Experimental results

Measurements on Pr3Pd20Ge6 (Fm-3m, Cr23C6 type, Pr on 4a site, zero field, for Pr) yield a Néel temperature of 0.077 K. By experiment, one obtains for Ce0.925La0.075Ru2Si2 (approximate, tiny-moment order) a Néel temperature of 2 K. Measurements on NdNi2B2C yield a Néel temperature of 4.78 K. Measurements on Cr (bulk) yield a Néel temperature of 312 K.